{"formula": "BeO (ceramic, 99.5% purity)", "source": "measured", "breakdown field [MV/cm]": 0.095}
{"formula": "SiO2 (amorphous)", "source": "measured", "breakdown field [MV/cm]": 0.1}
{"formula": "ThO2 (film, RF sputtered)", "source": "measured", "breakdown field [MV/cm]": 1}
{"formula": "SiO2 (amorphous, film, rapid thermal oxide grown at 1000 °C, 120 Å thick)", "source": "measured", "breakdown field [MV/cm]": 6}
{"formula": "GaAs", "source": "measured", "breakdown field [MV/cm]": 0.21}
{"formula": "RbI (298 K)", "source": "measured", "breakdown field [MV/cm]": 0.49}
{"formula": "ZrO2 (film, wet anodized film)", "source": "measured", "breakdown field [MV/cm]": 4}
{"formula": "SiO2 (amorphous, film, CVD from SiCl2H2 and N2O at 900 C, contains Cl)", "source": "measured", "breakdown field [MV/cm]": 10}